Experiment gives Pt0.8987Ir0.1013 a density of 21.53 g/cm³.
Experiments find that Fe3(PO4)2(H2O)8 (C2/m, vivianite, calculated from unit cell) has a density of 2.71 g/cm³.
Experiment gives HgTl2SiSe4 (tetragonal) a density of 7.39 g/cm³.
Experiment gives Tl (hcp, 298 K) a density of 11.85 g/cm³.